Measured properties

composition	cohesive energy (measured) [kJ/mol]
S (energy of sublimation)	277
K (enthalpy of atomization at 298.15 K, 298.15 K)	89.2
Pb (enthalpy of atomisation at 298 K, 298 K)	197
Cu (enthalpy of atomisation at 298 K, not 0 K, 298 K)	337.4